Reported measurements

BaThO3 (ceramic, 298 to 1273 K) by measurement -> linear thermal expansion coefficient 11.09 10⁻⁶/K